With a band gap of 2.62 eV, Zn2In2S5 is a semiconductor. Going from ZnGeN2 to Zn4B6O13, the band gap rises from 3.3 eV to 5.8 eV. $E_g$(ZnTe) = 2.26 eV.